Experimental results

Task: give the experimental result for Cs3C60 (fcc, minority phase in sample).
Answer: unit cell a = 14.802 Å

Task: give the experimental result for Mn3.352Cr0.648N0.838 (powder, perovskite type).
Answer: unit cell a = 3.843 Å

Q: What unit cell has been measured for Mn (γ (fcc))?
A: a = 3.87 Å.

Task: give the experimental result for PbSeO4 (powder, β).
Answer: unit cell a = 8.592 Å, b = 5.63 Å, c = 7.129 Å

Q: What unit cell has been measured for U (alpha)?
A: a = 2.85 Å, b = 5.86 Å, c = 4.94 Å.

Q: What unit cell has been measured for S (monoclinic, 298 K)?
A: a = 10.92 Å, b = 10.98 Å.

Q: What unit cell has been measured for Pb3Cl4(OH)2 (fiedlerite)?
A: a = 16.59 Å, b = 8 Å, c = 7.19 Å.

Q: What unit cell has been measured for Mn2SiO4 (tephroite, forsterite type)?
A: a = 4.879 Å, b = 10.589 Å, c = 6.234 Å.